Reported measurements

[experimental] GaAs (low-field, 500 K): electron mobility = 5000 cm²/(V s)
[experimental] Ga2O3 (film, 1.2e+18 carriers per cm³, β, n-type, Si-doped homoepitaxial layer, 298 K): electron mobility = 88 cm²/(V s)